{"formula": "AlN (direct, 300 K)", "source": "measured", "band gap [eV]": 6.14}
{"formula": "CdTeO3 (direct)", "source": "measured", "band gap [eV]": 3.9}
{"formula": "CuBr (F-43m, sphalerite, 298 K)", "source": "measured", "band gap [eV]": 2.96}
{"formula": "SnS", "source": "measured", "band gap [eV]": 1.07}
{"formula": "GaAs (subcell of triple-junction solar cell, rounded value)", "source": "measured", "band gap [eV]": 1.4}
{"formula": "Pb0.8Sn0.2Te (direct, 77 K)", "source": "measured", "band gap [eV]": 0.1}
{"formula": "SnTe (NaCl type, direct, near L)", "source": "measured", "band gap [eV]": 0.25}
{"formula": "Zn0.303Cd0.697O (hexagonal, plasma-assisted MOCVD growth)", "source": "measured", "band gap [eV]": 1.85}
{"formula": "SmB66 (thermal gap from intrinsic conductivity, electrical conductivity vs temperature)", "source": "measured", "band gap [eV]": 0.8}
{"formula": "BiSBr (Pnma, SbSI type)", "source": "measured", "band gap [eV]": 1.88}
{"formula": "Fe2O3 (R-3c, hematite)", "source": "measured", "band gap [eV]": 2.06}
{"formula": "Ga0.05In0.95As (direct, n = 1e17 to 4e17 cm-3, optical absorption and luminescence, 300 K)", "source": "measured", "band gap [eV]": 0.37}
{"formula": "BN (F-43m, cubic)", "source": "measured", "band gap [eV]": 6.5}
{"formula": "Bi2W2O9", "source": "measured", "band gap [eV]": 3.0}
{"formula": "AlAs (F-43m, zincblende, indirect, X-point, 300 K)", "source": "measured", "band gap [eV]": 2.16}
{"formula": "CuSbS2", "source": "measured", "band gap [eV]": 1.5}
{"formula": "Ga2O3 (approximate literature value)", "source": "measured", "band gap [eV]": 4.9}
{"formula": "CdS (greenockite)", "source": "measured", "band gap [eV]": 2.6}
{"formula": "Zn0.9Cd0.1Se0.985Te0.015 (film, low temperature, epitaxial layer, photocurrent spectra)", "source": "measured", "band gap [eV]": 2.61}
{"formula": "Ga0.5In0.5Sb", "source": "measured", "band gap [eV]": 0.43}
{"formula": "Kr (solid)", "source": "measured", "band gap [eV]": 11.7}
{"formula": "Cu2O (298 K)", "source": "measured", "band gap [eV]": 2.1}
{"formula": "SiC (P63mc, 6H)", "source": "measured", "band gap [eV]": 2.89}
{"formula": "CuBaSiTe3 (monoclinic)", "source": "measured", "band gap [eV]": 1.65}
{"formula": "Mg0.33Zn0.67O (P63mc, film, wurtzite, direct, approximate value, metastable film grown by pulsed laser deposition)", "source": "measured", "band gap [eV]": 4.0}
{"formula": "CuAlS2 (I-42d, chalcopyrite, direct)", "source": "measured", "band gap [eV]": 3.5}
{"formula": "InSb (F-43m, zincblende, low (cryogenic) temperature)", "source": "measured", "band gap [eV]": 0.24}
{"formula": "AgGaGe5Se12 (orthorhombic)", "source": "measured", "band gap [eV]": 2.13}
{"formula": "ZnGeAs2", "source": "measured", "band gap [eV]": 1.15}
{"formula": "GaP (F-43m, sphalerite, extrapolated to 0 K, optical measurements, 0 K)", "source": "measured", "band gap [eV]": 2.4}
{"formula": "La2O3", "source": "measured", "band gap [eV]": 5.9}
{"formula": "Ga0.65In0.35P (film, thermoreflectance, 300 K)", "source": "measured", "band gap [eV]": 2.2}